LaPd2B2C
Band gap: 0 eV

BAs
Band gap: 1.82 eV